Values from experiment

By experiment, one obtains for CrN (film, fcc, reactively sputtered film) a Young's modulus of 246.5 GPa.
By experiment, one obtains for SiO2 (amorphous, fused silica) a Young's modulus of 71.2 GPa.
Measurements on Ni49.5Ti50.5 (film, martensite) yield a Young's modulus of 89.3 GPa.
Measurements on Al2O3 yield a Young's modulus of 353 GPa.
Measurements on Te yield a Young's modulus of 35 GPa.
By experiment, one obtains for PbZn0.2933Nb0.5867Ti0.12O3 (1/s11 at constant electric field, along 1 axis) a Young's modulus of 54 GPa.
Measurements on ZrO2 (ceramic) yield a Young's modulus of 169 GPa.
Measurements on C (diamond, indenter tip) yield a Young's modulus of 1140 GPa.
By experiment, one obtains for SiC (1073 K) a Young's modulus of 365 GPa.
Measurements on Au (99.9999% pure, stretched 5% then annealed 0.5 h at 300 C) yield a Young's modulus of 77.96 GPa.
By experiment, one obtains for Mo (bcc, 773 K) a Young's modulus of 280 GPa.
By experiment, one obtains for Mg (hcp) a Young's modulus of 45.08 GPa.
By experiment, one obtains for Cu (polycrystal) a Young's modulus of 118.66 GPa.
By experiment, one obtains for Cu (polycrystal, commercially pure C11000, 75 K) a Young's modulus of 117 GPa.
By experiment, one obtains for MoS2 (monolayer, 2H, in the basal plane) a Young's modulus of 270 GPa.
Measurements on AlN (hexagonal, 1673 K) yield a Young's modulus of 276 GPa.
Measurements on W yield a Young's modulus of 382.46 GPa.
Measurements on C (Fd-3m, diamond, approximate) yield a Young's modulus of 1000 GPa.
Measurements on Ca5(PO4)3(OH) (hydroxylapatite) yield a Young's modulus of 100 GPa.
Measurements on Al2O3 (whisker, along its axis) yield a Young's modulus of 434 GPa.
Measurements on Ni (commercially pure, annealed, 298 K) yield a Young's modulus of 207 GPa.
Measurements on Fe78Si9B13 (amorphous, film, dc magnetron sputtered) yield a Young's modulus of 170 GPa.
Measurements on Si (derived from measured elastic constants, along [111]) yield a Young's modulus of 188 GPa.
Measurements on Al (minimum over crystal directions) yield a Young's modulus of 60 GPa.
Measurements on CuInTe2 (I-42d, chalcopyrite) yield a Young's modulus of 64 GPa.
Measurements on Be (298 K) yield a Young's modulus of 304 GPa.
Measurements on UO2 (Fm-3m, ceramic, fluorite, corrected to full density, 300 K) yield a Young's modulus of 219 GPa.
Measurements on Be (polycrystal, 298 K) yield a Young's modulus of 312 GPa.
By experiment, one obtains for Cu (cubic, 298 K) a Young's modulus of 121.69 GPa.
By experiment, one obtains for SiC (ceramic, commercial sintered SiC) a Young's modulus of 410 GPa.
Measurements on SiC (ceramic, ceramic grade SiC-3) yield a Young's modulus of 410 GPa.
Measurements on SiO2 (amorphous, bulk fused silica) yield a Young's modulus of 78 GPa.